CdIn₂S₄ has a 2.28 eV band gap.

Another example is Mo₆S₃Br₆, with a band gap of 1.64 eV.

The band gap is 2.87 eV in CdSnSCl₂, against 2.81 eV in Zn₃In₂S₆.